| composition | unit cell, measured |
|---|---|
| ZnYb2S4 (olivine type, along b) | b = 7.72 Å |
| HoCo12B6 (R-3m, SrNi12B6 type, 200 K) | a = 9.41 Å, c = 7.41 Å |
| NbSi2 (hexagonal) | a = 4.82 Å, c = 6.59 Å |
| Cu2FeSnS4 (cubic) | a = 10.84 Å |